C (Fd-3m, diamond, natural diamond) was studied experimentally, and its thermal conductivity equals 900 W/(m K). Ni (commercial purity, 300 K) was studied experimentally, and its thermal conductivity equals 62 W/(m K). As measured, Cu (residual resistivity ratio 300, 160 K) is found to have a thermal conductivity of 421.2 W/(m K). As measured, Pr (α, dhcp, 298 K) is found to have a thermal conductivity of 12.5 W/(m K). As measured, KAlSi3O8 (polycrystal, microcline, average over crystal orientations, 298 K) is found to have a thermal conductivity of 2.49 W/(m K). Ti (commercially pure) was studied experimentally, and its thermal conductivity equals 16.3 W/(m K). As measured, I2 is found to have a thermal conductivity of 0.4354 W/(m K). MgO (ceramic, approximate, 1973 K) was studied experimentally, and its thermal conductivity equals 9.2 W/(m K).